Reported measurements

By experiment, one obtains for Ag7AsSe6 (298 K) a standard entropy of 637 J/(mol K).

By experiment, one obtains for Ge (298 K) a standard entropy of 31 J/(mol K).

Measurements on FeSiO3 (ferrosilite, 298.15 K) yield a standard entropy of 94.6 J/(mol K).

By experiment, one obtains for Na2O (298 K) a standard entropy of 75.04 J/(mol K).

By experiment, one obtains for ZnCl2 (298.15 K) a standard entropy of 111.54 J/(mol K).

Measurements on S (standard-state polymorph, 298 K) yield a standard entropy of 31.8 J/(mol K).

By experiment, one obtains for Te (trigonal, 298 K) a standard entropy of 49.7 J/(mol K).

Measurements on Sb2S3 (black form, 298 K) yield a standard entropy of 182 J/(mol K).

Measurements on CsIO4 yield a standard entropy of 184 J/(mol K).

By experiment, one obtains for Ca(OH)2 (298 K) a standard entropy of 83 J/(mol K).

By experiment, one obtains for Cr(OH)3 (amorphous) a standard entropy of 95 J/(mol K).

Measurements on SiO2 (coesite, 298 K) yield a standard entropy of 40.376 J/(mol K).

By experiment, one obtains for S (monoclinic, 298 K) a standard entropy of 33 J/(mol K).

Measurements on KNO2 (298 K) yield a standard entropy of 152.1 J/(mol K).

Measurements on WS2 (hexagonal, 298 K) yield a standard entropy of 64.9 J/(mol K).

Measurements on CoCl2(H2O)6 (298 K) yield a standard entropy of 343 J/(mol K).

By experiment, one obtains for ZnTe (from fit to measured heat capacities, 298 K) a standard entropy of 82.12 J/(mol K).

By experiment, one obtains for Mg(OH)2 (298 K) a standard entropy of 64 J/(mol K).

Measurements on Ca (α, cubic) yield a standard entropy of 42 J/(mol K).

Measurements on NbC0.98 (disordered carbon vacancies, 298.18 K) yield a standard entropy of 34.77 J/(mol K).

Measurements on KI (cubic, 298 K) yield a standard entropy of 106.3 J/(mol K).

Measurements on NbB2 (298 K) yield a standard entropy of 39 J/(mol K).

Measurements on Ca2Pb (298 K) yield a standard entropy of 105.5 J/(mol K).

Measurements on Au2P3 (298 K) yield a standard entropy of 150.7 J/(mol K).